Experimental results

| formula | magnetic order, lab-measured |
|---|---|
| UAs (type I) | antiferromagnetic |
| Pr0.7Ca0.25Sr0.05MnO3 (perovskite, zero field) | ferromagnetic |
| Dy (planar ferromagnet, helical at higher temperature) | ferromagnetic |
| Er3Fe5O12 (amorphous) | antiferromagnetic |
| Pd(SO3F)2 (observed below 40 K) | ferromagnetic |
| PdF2 (high-pressure form, ferromagnetic layers coupled antiferromagnetically) | antiferromagnetic |
| Dy (4.2 K) | ferromagnetic |
| Nd3Fe5O12 (garnet) | ferrimagnetic |
| KFeF3 (perovskite, G type) | antiferromagnetic |
| Sr2MnGaO5.5 (tetragonal perovskite, C-type, oxygen excess approximately 0.5) | antiferromagnetic |
| TbRh4B4 | ferromagnetic |
| FeNiGe | ferromagnetic |
| PrFeO3 (orthorhombic distorted perovskite) | antiferromagnetic |
| Na2CoSiO4 | antiferromagnetic |
| NaMnF3 (distorted cubic perovskite) | antiferromagnetic |
| YBa2Cu3O6 (57Fe- and 57Co-doped probe) | antiferromagnetic |
| Gd2ClC | antiferromagnetic |
| Fe (γ (fcc), precipitates in fcc copper, 1.5-4.6 K) | antiferromagnetic |
| Zn0.978Mn0.022O (film, c-axis oriented PLD film on amorphous quartz, ferromagnetism seen at room temperature, 298 K) | ferromagnetic |
| Ca2FeMoO6 (double perovskite) | ferrimagnetic |
| Sr8La6Cu24O41 (chain Cu spins, ferromagnetic within chain, antiferromagnetic between chains) | antiferromagnetic |
| CeCrSb3 (Pbcm, CeCrSb3 type, two ferromagnetic ordering transitions) | ferromagnetic |
| Fe2O3 (α, below 250 K, spins along the crystal axis) | antiferromagnetic |
| Ni2MnAl (Fm-3m, L21, ordered by ageing at 673 K) | ferromagnetic |
| PrCu3Mn4O12 (Im-3, A-site-ordered perovskite) | ferrimagnetic |
| V2O3 (insulating phase below 150 K) | antiferromagnetic |
| Ti8Fe3Ru18B8 | ferrimagnetic |
| TbCu4Al (P6/mmm, CaCu5 type) | antiferromagnetic |
| V6O11 | antiferromagnetic |
| YBa2Cu3O6 | antiferromagnetic |
| Eu8Ga16Ge30 (Pm-3n, type-I clathrate) | ferromagnetic |
| Mn3Pd5 (Cmmm, powder, orthorhombic) | ferrimagnetic |